ErMo₆S₈ has a band gap of 0 eV. It is a metal.

GaMo₃ is a metallic conductor, and has no band gap.

Mo₆Te₈ has a band gap of 0 eV. It is a metal.

OsMo has no band gap: it is a metal.